Values from experiment

TiSi2 (TiSi2 type) by measurement -> unit cell a = 8.279 Å, b = 4.819 Å, c = 8.568 Å
Th2Te3 (hexagonal) by measurement -> unit cell a = 12.49 Å, c = 4.35 Å
BiOCl (P4/nmm, bismoclite) by measurement -> unit cell a = 3.887 Å, c = 7.354 Å
K4Sc2(OH)2Si4O12 (orthorhombic) by measurement -> unit cell a = 12.725 Å, b = 12.741 Å, c = 8.441 Å
CaTe (Fm-3m, B1) by measurement -> unit cell a = 6.364 Å
Mg2Al3(AlSi5O18) (indialite, beryl type, hexagonal) by measurement -> unit cell a = 9.77 Å, c = 9.352 Å
K2O2 by measurement -> unit cell a = 6.736 Å, b = 7.001 Å, c = 6.479 Å
SmMnO3 (orthorhombic) by measurement -> unit cell c = 7.482 Å
Mn1.51Ti1.49O4 (Fd-3m, spinel) by measurement -> unit cell a = 8.66 Å
Li3VF6 (α, cryolite-related orthorhombic) by measurement -> unit cell a = 9.59 Å, b = 8.49 Å, c = 5.04 Å
Dy2O3 (cubic) by measurement -> unit cell a = 10.66 Å
NiBr2 (R-3m, trigonal) by measurement -> unit cell a = 3.72 Å, c = 18.34 Å
BiNH4(PO3)4 (type IV) by measurement -> unit cell a = 10.925 Å, b = 9.034 Å, c = 10.438 Å
CaSn3 (cubic) by measurement -> unit cell a = 4.74 Å
K2PtF6 (trigonal) by measurement -> unit cell a = 5.76 Å, c = 4.64 Å
YbFeZnO4 (R-3m, (1,1)-type) by measurement -> unit cell a = 3.425 Å
PrB5O9 (I41/acd, α) by measurement -> unit cell a = 8.391 Å, c = 34.054 Å
LaInAu (P-62m, powder, Fe2P type) by measurement -> unit cell a = 7.727 Å, c = 4.315 Å
Na4Zr(S2O7)4 by measurement -> unit cell a = 18.084 Å, b = 7.409 Å, c = 18.544 Å
FeS (troilite, niccolite type) by measurement -> unit cell a = 3.446 Å, c = 5.877 Å
YScO3 (orthorhombic, metastable phase) by measurement -> unit cell a = 5.431 Å, b = 5.712 Å, c = 7.894 Å
Xe (Fm-3m, fcc, 4 K) by measurement -> unit cell a = 6.131 Å
Np (α, Ac) by measurement -> unit cell a = 6.663 Å, b = 4.723 Å, c = 4.887 Å
Cu2ZnSiTe4 (tetragonal) by measurement -> unit cell a = 5.98 Å, c = 11.78 Å